Experimental results

In (I4/mmm, A6, for In-In, 296 K) by measurement -> bond length 3.252 Å
Ti4O7 (low-temperature triclinic, average over Ti(2) octahedron, for Ti-O, 120 K) by measurement -> bond length 1.973 Å
EuGdCuTe3 (Pnma, average over coordination polyhedron, for Eu-Te) by measurement -> bond length 3.377 Å
PuSn3 (Pm-3m, AuCu3 type, for Pu-Sn) by measurement -> bond length 3.27 Å
(NH4)2SO4 (Pna21, ferroelectric, N(1)-H(4), low temperature, for N-H) by measurement -> bond length 1.04 Å
Ti5Te4 (I4/m, Ti5Te4 type, for Ti-Te) by measurement -> bond length 2.773 Å
CaMgSi2O6 (C2/c, diopside, Ca-O(1) bond, two equal, for Ca-O) by measurement -> bond length 2.36 Å
Zn2P2O7 (C2/c, α, mean over first five-coordinated metal site, for Zn-O, 298 K) by measurement -> bond length 2.03 Å
ErOBr (to four Br in same layer, for Er-Br) by measurement -> bond length 3.16 Å
I2Cl6 (terminal bond, for I-Cl) by measurement -> bond length 2.38 Å
Mg0.994Fe1.006SiO4 (Pnma, olivine, mean over M1 and M2 octahedra, for (Mg,Fe)-O, 297 K) by measurement -> bond length 2.144 Å
IrSb3 (Im-3, skutterudite, longer side of pnicogen rectangle, for Sb-Sb) by measurement -> bond length 2.943 Å
Y0.05Pr1.95O3 (P-3m1, powder, A-type trigonal, shortest, mixed Y/Pr cation site, for Y/Pr-O, 298 K) by measurement -> bond length 2.3102 Å
U2N2As (P-3m1, La2O3 type, for U-N) by measurement -> bond length 2.27 Å
Kr (fcc, for Kr-Kr) by measurement -> bond length 4.01 Å
S (Fddd, orthorhombic (rhombic sulfur), for S-S) by measurement -> bond length 2.048 Å
AgNO2 (Imm2, orthorhombic, for N-O) by measurement -> bond length 1.248 Å
K2NaMnF6 (tetragonal distorted elpasolite, four short bonds of distorted octahedron, for Mn-F) by measurement -> bond length 1.86 Å
Sn2S3 (mean over 3-coordinate Sn(II), for Sn-S) by measurement -> bond length 2.67 Å
KAsF6 (average, for As-F) by measurement -> bond length 1.719 Å
ZnS (F-43m, zincblende, for Zn-S) by measurement -> bond length 2.344 Å
CsCl (Pm-3m, CsCl type, for Cs-Cl) by measurement -> bond length 3.564 Å
UTe3O9 (Pa-3, cliffordite, apical, for U-O) by measurement -> bond length 1.78 Å
PbLu3Nb6Cl15O6 (shortest, inner Cl, for Nb-Cl) by measurement -> bond length 2.493 Å